Values from experiment

- Co (293 K): Vickers hardness (measured) 225 kgf/mm²
- NbC (Fm-3m, NaCl type, microhardness): Vickers hardness (measured) 2050 kgf/mm²
- AgCl (Fm-3m, NaCl type): Vickers hardness (measured) 9 kgf/mm²
- UB4 (P4/mbm, ThB4 type): Vickers hardness (measured) 2500 kgf/mm²
- WC ((10-10) face, 50 kgf load): Vickers hardness (measured) 1300 kgf/mm²
- Pt (polycrystal, annealed, highest-purity grade, approximate): Vickers hardness (measured) 37 kgf/mm²
- Nb (Im-3m, bcc, 300 g load): Vickers hardness (measured) 107 kgf/mm²
- Ni76Al18Mn6 (Pm-3m, polycrystal, L12 (γ'), rapidly quenched from melt, as-quenched): Vickers hardness (measured) 250 kgf/mm²
- TaN (hexagonal, microhardness): Vickers hardness (measured) 1060 kgf/mm²
- MoC: Vickers hardness (measured) 1480 kgf/mm²
- WC ((1010) face, hexagonal): Vickers hardness (measured) 1300 kgf/mm²
- W (polycrystal, 400 g load, rolled and recrystallized): Vickers hardness (measured) 372 kgf/mm²
- Ni0.795Fe0.180Mo0.025 (4-79 Permalloy, 4 wt% Mo, 79 wt% Ni, typical value): Vickers hardness (measured) 120 kgf/mm²
- Cd (polycrystal, annealed): Vickers hardness (measured) 22 kgf/mm²
- Pd0.953Ru0.047 (polycrystal, annealed 1000 C, quenched, 5 kg load): Vickers hardness (measured) 126 kgf/mm²
- Cr (polycrystal, 99.96% pure, extruded, annealed at 1100 C): Vickers hardness (measured) 110 kgf/mm²
- Pd (99.9% purity, 1023 K): Vickers hardness (measured) 17 kgf/mm²
- ZrC (50 g load): Vickers hardness (measured) 2600 kgf/mm²
- AlN: Vickers hardness (measured) 1100 kgf/mm²
- NdTaO4 (M): Vickers hardness (measured) 641 kgf/mm²
- Ti30Zr35Nb30Ta5 (polycrystal, deformed, annealed 2 h at 1000 C): Vickers hardness (measured) 260 kgf/mm²
- TiC (HV 1 (1 kgf load)): Vickers hardness (measured) 3000 kgf/mm²
- Al2O3 (α): Vickers hardness (measured) 3000 kgf/mm²
- SiO2 (amorphous, fused silica): Vickers hardness (measured) 800 kgf/mm²
- Mn29Zn17.5Fe107O207: Vickers hardness (measured) 650 kgf/mm²
- Mo2B5 (hexagonal): Vickers hardness (measured) 2350 kgf/mm²
- Al2O3 (ceramic, α): Vickers hardness (measured) 2300 kgf/mm²
- Fe2B (microhardness of phase grains in Fe-B alloy): Vickers hardness (measured) 1320 kgf/mm²
- USi2: Vickers hardness (measured) 700 kgf/mm²
- WC (HV 1 (1 kgf load)): Vickers hardness (measured) 2100 kgf/mm²
- Pt0.960Ti0.040 (solution treated at 1000 C): Vickers hardness (measured) 125 kgf/mm²
- Al (Fm-3m, fcc, annealed, 99.996% pure): Vickers hardness (measured) 20 kgf/mm²